ScAu is metallic, so its gap is 0 eV. AlAu4 is a metal, with no gap.